Reported measurements

- YbC2 (I4/mmm, CaC2 type, for C-C, 297 K): bond length (measured) 1.3 Å
- Sr2Fe0.9V0.1MoO6 (I4/m, powder, double perovskite, shortest Sr-O(2), 4 bonds, for Sr-O, 300 K): bond length (measured) 2.7 Å
- AgBr (for Ag-Br): bond length (measured) 2.9 Å
- PrO2 (Fm-3m, fluorite, ambient-pressure phase, for Pr-O): bond length (measured) 2.3 Å
- Ni (fcc, for Ni-Ni, 298 K): bond length (measured) 2.5 Å
- In2Mo15Se19 (R-3c, In2Mo15Se19 type, shortest Mo-Mo, within Mo3 triangle of Mo9 cluster, for Mo-Mo): bond length (measured) 2.7 Å
- In (for In-In, 298 K): bond length (measured) 3.2 Å
- BN (hexagonal, for B-N, in the basal plane): bond length (measured) 1.4 Å
- Hg (solid, for Hg-Hg): bond length (measured) 3 Å
- ZnF2 (shorter of two distances, for Zn-F): bond length (measured) 2 Å
- Sr3SiO5 (P4/ncc, Sr(1)-O(2), shortest for Sr(1) site, for Sr-O): bond length (measured) 2.5 Å
- Cu(NH3)4(CuI2)2 (mean metal-ammonia distance, for Cu-N): bond length (measured) 2.1 Å